- Ce0.1Co4Sb12 (skutterudite, nominal composition, measured void occupancy 4.7%, diffraction): Debye temperature (measured) 267 K
- Si (from heat capacity near half the Debye temperature, calorimetric): Debye temperature (measured) 630 K
- Cd3P2 (P42/nmc, tetragonal): Debye temperature (measured) 251 K
- SrPd2Sb2 (P4/nmm, polycrystal, CaBe2Ge2 type, low-Tc (1.4 K) superconducting phase, minor impurity phase present, calorimetric): Debye temperature (measured) 108 K
- Sn (white tin): Debye temperature (measured) 200 K
- Si (Fd-3m, diamond cubic, from low-temperature heat capacity, calorimetric): Debye temperature (measured) 647 K
- KCl0.83Br0.17 (calorimetric): Debye temperature (measured) 218 K
- Ge (limit T to 0 K, calorimetric): Debye temperature (measured) 373 K
- La1.85Sr0.15CuO4 (oxygen content 4-y, calorimetric): Debye temperature (measured) 450 K
- Ti0.596Nb0.404 (derived from measured elastic constants by VRH averaging, elastic): Debye temperature (measured) 291 K
- KBr (Fm-3m, NaCl structure, low-temperature limit, elastic, 0 K): Debye temperature (measured) 172 K
- ZnSe (cubic, 300 K): Debye temperature (measured) 273 K